PbTiO3 (ceramic, doped with 4 at% Nb, poled, highest value) | measured | piezoelectric coefficient d33 40 pC/N
Pb0.88La0.12(Zr0.4Ti0.6)0.97O3 | measured | piezoelectric coefficient d33 235 pC/N
BaTiO3 (ceramic) | measured | piezoelectric coefficient d33 160 pC/N
Ba0.95Ca0.05Ti0.95Zr0.04Sn0.01O3 (ceramic, mixed orthorhombic and tetragonal) | measured | piezoelectric coefficient d33 322 pC/N
(Pb0.62Ba0.38)0.94La0.04Nb2O6 (ceramic) | measured | piezoelectric coefficient d33 180 pC/N
Pb(Zn0.307Nb0.613Ti0.08)O3 (along [001]) | measured | piezoelectric coefficient d33 2500 pC/N
PbMn0.0133Nb0.0267Zr0.4992Ti0.4608O3 (ceramic, poled ceramic, sintered at 1200-1225 C) | measured | piezoelectric coefficient d33 320 pC/N
Bi0.365Pb0.635Sc0.365Ti0.635O3 (ceramic, poled, sol-gel powder, two-step sintered, grain size about 1.4 um, 298 K) | measured | piezoelectric coefficient d33 700 pC/N
LiNbO3 | measured | piezoelectric coefficient d33 10.69 pC/N
Hf0.9Ce0.1O2 (film, effective, converse effect) | measured | piezoelectric coefficient d33 7.2 pC/N
K0.46Na0.46Li0.05Ag0.03Nb0.95Ta0.05O3 (ceramic, perovskite, 298 K) | measured | piezoelectric coefficient d33 252 pC/N
Ba0.94Ca0.06Ti0.93Hf0.07O3 (ceramic, rhombohedral-orthorhombic phase boundary, 298 K) | measured | piezoelectric coefficient d33 355 pC/N
Pb0.6Ba0.4Nb2O6 (ceramic) | measured | piezoelectric coefficient d33 167 pC/N
Pb(Mg0.2167Nb0.4333Ti0.35)O3 (ceramic, perovskite, poled, 298 K) | measured | piezoelectric coefficient d33 270 pC/N
Pb0.88La0.12(Zr0.4Ti0.6)0.97O3 (ceramic, poled ceramic) | measured | piezoelectric coefficient d33 235 pC/N
BaTiO3 (tetragonal, engineered domains, neutral walls, domain size 6 um, along [111], 298 K) | measured | piezoelectric coefficient d33 331 pC/N
K0.5Na0.5NbO3 (ceramic, conventionally sintered, density 4.25 g/cm3) | measured | piezoelectric coefficient d33 80 pC/N
PbZn0.3033Nb0.6067Ti0.09O3 (rhombohedral perovskite, poled along pseudocubic [001], multidomain, along [001], 298 K) | measured | piezoelectric coefficient d33 1570 pC/N
Ba0.85Ca0.15Zr0.1Ti0.9O3 (ceramic, doped with 0.3 wt% Li2CO3) | measured | piezoelectric coefficient d33 512 pC/N
Bi0.3Pb0.7Sc0.3Ti0.6Mn0.0333Nb0.0667O3 (ceramic, perovskite, morphotropic phase boundary composition) | measured | piezoelectric coefficient d33 210 pC/N
Sr1.5Ca0.5Bi4Ti5O18 (ceramic, solid-state synthesised ceramic) | measured | piezoelectric coefficient d33 22 pC/N
PbZr0.45Ti0.55O3 (film, oriented film on substrate, along [100]) | measured | piezoelectric coefficient d33 80 pC/N
BaTiO3 (film, effective value, substrate-clamped film on Pt/Ti/SiO2/Si, 298 K) | measured | piezoelectric coefficient d33 30 pC/N
Bi0.47Na0.47Ba0.06TiO3 (ceramic, perovskite, poled) | measured | piezoelectric coefficient d33 125 pC/N